Laboratory data

In the laboratory, Eu3Sb4S9 (orthorhombic) shows a unit cell of c = 4 Å.
According to lab measurements, Ag2Te (β, monoclinic) has a unit cell of a = 8.185 Å.